VN is a metal (E_g = 0 eV).

The band gap of CaV2O4 is approximately 0.07 eV.